Values from experiment

In the laboratory, Ca5(PO4)2SiO4 (silicocarnotite) shows a birefringence of 0.008.
According to lab measurements, Pb5(PO4)3Cl (at 589 nm, pyromorphite, uniaxial negative) has a birefringence of 0.01.
According to lab measurements, BaB2O4 (R3c, β) has a birefringence of 0.11.
According to lab measurements, P2O5 (tetragonal) has a birefringence of 0.025.
In the laboratory, Be3Al2Si6O18 (at 589 nm, beryl) shows a birefringence of 0.006.
In the laboratory, Al2O3 (at 589 nm, sapphire) shows a birefringence of 0.008.
According to lab measurements, CdSiP2 (I-42d, chalcopyrite, approximate) has a birefringence of 0.05.
According to lab measurements, TiO2 (Pbca, at 589 nm, brookite, 298 K) has a birefringence of 0.1173.
According to lab measurements, SiO2 has a birefringence of 0.009.
According to lab measurements, Be3Al2Si6O18 (P6/mcc, at 589 nm, beryl, colourless natural crystal (goshenite)) has a birefringence of 0.007.
According to lab measurements, NaAlSi2O6 (C2/c, jadeite, approximate maximum, ideal composition) has a birefringence of 0.012.
According to lab measurements, Be3Al2Si6O18 (beryl, red beryl, Mn-bearing gem variety) has a birefringence of 0.008.
In the laboratory, SnO2 (P42/mnm, rutile, approximate, over 350-800 nm) shows a birefringence of 0.1.
In the laboratory, Li(N2H5)SO4 (Pna21, at 551 nm, orthorhombic, n_c - n_b, 298 K) shows a birefringence of 0.00602.
In the laboratory, CaCO3 (R-3c, calcite, average value for the natural mineral) shows a birefringence of 0.172.
According to lab measurements, Be3Al2Si6O18 (beryl, natural yellow gem variety (heliodor)) has a birefringence of 0.005.